As measured, CdCl2 (298 K) is found to have a density of 4.05 g/cm³.
As measured, Sc2O3 (cubic) is found to have a density of 3.91 g/cm³.
UO2.132 was studied experimentally, and its density equals 10.89 g/cm³.
Te (tellurium, calculated from X-ray cell) was studied experimentally, and its density equals 6.225 g/cm³.
Pd2Si was studied experimentally, and its density equals 9.6 g/cm³.
AgLa3SnSe7 (hexagonal, X-ray density) was studied experimentally, and its density equals 6.29 g/cm³.
As measured, MgSiO3 (perovskite, 298 K) is found to have a density of 4.108 g/cm³.
Cu(UO2)2(AsO4)2(H2O)12 (P4/nnc, zeunerite) was studied experimentally, and its density equals 3.39 g/cm³.
As measured, FeVO4 is found to have a density of 3.68 g/cm³.
As measured, Mn3O4 (hausmannite, given as specific gravity) is found to have a density of 4.84 g/cm³.
As measured, BaCO3 (specific gravity relative to water) is found to have a density of 4.3 g/cm³.
C (Fd-3m, diamond, natural mineral, 298 K) was studied experimentally, and its density equals 3.5154 g/cm³.
As measured, UAsTe (I4/mmm, UGeTe type) is found to have a density of 9.836 g/cm³.
SrSO4 (Pnma, celestite, 299 K) was studied experimentally, and its density equals 3.972 g/cm³.
Zr(SeO3)2 was studied experimentally, and its density equals 4.3 g/cm³.
As measured, Li2Ge7O15 (Pbcn, X-ray density) is found to have a density of 4.235 g/cm³.